PuRu₂ has a band gap of 0 eV. It is a metal.

What is the band gap of PuGa₃? It has none, as it is a metal.